Experimental results

Researchers measured Np2C3 (I-43d, Pu2C3 type) and found that its density is 13 g/cm³.

Researchers measured H0.5Co1.25(H2O)1.5BP2O8(H2O) (hexagonal, calculated from X-ray cell) and found that its density is 2.6 g/cm³.

When Al2O3 (R-3c, corundum, natural gem material, typical value from specific gravity) is measured, the density is 4 g/cm³.

When HgCrO4(H2O)0.5 (C2/c, monoclinic) is measured, the density is 5.5 g/cm³.